Reported measurements

| compound | activation energy of diffusion [kcal/mol], measured |
|---|---|
| Pb0.5Tl0.5 (for Tl, 480 to 598 K) | 22.52 |
| Nb0.46U0.54 (interdiffusion, for Nb-U, 1348 to 1573 K) | 69.9 |
| Fe0.4Pt0.6 (polycrystal, for Pt, 1053 to 1693 K) | 67.1 |
| C (graphite, natural crystals, for C, 2273 to 2473 K) | 163 |
| Cu0.5Ni0.2Zn0.3 (for Zn, 1073 to 1173 K) | 42 |
| Fe (γ, for Fe, 1317 to 1468 K) | 64.5 |
| Te (for Te, in the basal plane, 578 to 673 K) | 46.69 |
| Mo (for W) | 112.9 |
| V (for V) | 73.7 |
| Al0.514Ni0.486 (polycrystal, for In, 1273 to 1623 K) | 56.6 |
| NaCl (anion diffusion via vacancy pairs, for Cl) | 57 |
| Cu (alloy 29.0 at% Zn, for Zn, 673 to 873 K) | 46 |
| Ag0.524Zn0.476 (polycrystal, for Ag, 673 to 883 K) | 17.6 |
| Ca5(PO4)3F (apatite, Durango apatite, for He, 373 to 573 K) | 32.9 |
| Ni (low concentration, for H) | 8.6 |
| Ag0.665Au0.134Pd0.204 (partial chemical diffusion coefficient, direct term, Ag as dependent component, for Au, 898 to 1313 K) | 50.7 |
| Zr0.9742Ta0.0258 (for Zr, 1173 to 1473 K) | 28 |
| Fe (Fm-3m, γ (fcc), self-diffusion, pure Fe, for Fe) | 67.9 |
| VC (for C, 2433 to 2943 K) | 58.3 |
| Ag0.472Mg0.528 (Pm-3m, B2, for Ag, 773 to 973 K) | 36.6 |
| Cu (infinite dilution, for Co) | 54.1 |
| ZnO (for Zn) | 74 |
| Au (initial alloy 9 at% Ag, for Ag, 1123 to 1273 K) | 38 |
| Zr (polycrystal, β, for Sn) | 39 |